## NaHg (298 K)
Measured results
formation enthalpy: -43 kJ/mol

## LiOH
Measured results
formation enthalpy: -484 kJ/mol

## LiOH (298 K)
Measured results
formation enthalpy: -488 kJ/mol

## NaCN (298 K)
Measured results
formation enthalpy: -87 kJ/mol

## AgBr (Fm-3m, NaCl type)
Measured results
formation enthalpy: -100 kJ/mol

## Ca3UO6 (298.15 K)
Measured results
formation enthalpy: -3310 kJ/mol

## TiO2 (anatase, 298 K)
Measured results
formation enthalpy: -939 kJ/mol

## K2O2 (298 K)
Measured results
formation enthalpy: -496 kJ/mol

## CaO (cubic, 293 K)
Measured results
formation enthalpy: -636 kJ/mol

## InI3 (monoclinic, 298 K)
Measured results
formation enthalpy: -235 kJ/mol

## GaSb (F-43m, zincblende, 300 K)
Measured results
formation enthalpy: -44 kJ/mol

## S (β, 298.15 K)
Measured results
formation enthalpy: 0.33 kJ/mol

## K2O (cubic)
Measured results
formation enthalpy: -363 kJ/mol

## MgCu2 (cubic, 298 K)
Measured results
formation enthalpy: -35 kJ/mol

## UO2.25 (β, 298.15 K)
Measured results
formation enthalpy: -1130 kJ/mol

## Nd2O3
Measured results
formation enthalpy: -1810 kJ/mol

## NaBr(H2O)2 (P21/c, 298 K)
Measured results
formation enthalpy: -951 kJ/mol

## ThO2 (Fm-3m, fluorite)
Measured results
formation enthalpy: -1230 kJ/mol

## NaSCN (298 K)
Measured results
formation enthalpy: -170 kJ/mol

## Dy2O3 (α cubic)
Measured results
formation enthalpy: -1870 kJ/mol

## ReO3 (298 K)
Measured results
formation enthalpy: -589 kJ/mol

## Cr3C2 (298 K)
Measured results
formation enthalpy: -97 kJ/mol

## CaZrO3 (298 K)
Measured results
formation enthalpy: -1770 kJ/mol

## OsCl4 (298 K)
Measured results
formation enthalpy: -255 kJ/mol

## CaZn13 (Fm-3c, D23)
Measured results
formation enthalpy: -240 kJ/mol

## Fe(OH)3 (298 K)
Measured results
formation enthalpy: -833 kJ/mol

## NbBr5 (298 K)
Measured results
formation enthalpy: -556 kJ/mol

## Al2O3(H2O)3 (P21/c, gibbsite, 298 K)
Measured results
formation enthalpy: -2590 kJ/mol

## BP
Measured results
formation enthalpy: -101 kJ/mol

## NH4Cl (salammoniac, 298 K)
Measured results
formation enthalpy: -314 kJ/mol

## FeOCl (298 K)
Measured results
formation enthalpy: -407 kJ/mol

## NaAlSi2O6(H2O) (analcime, 298.15 K)
Measured results
formation enthalpy: -3310 kJ/mol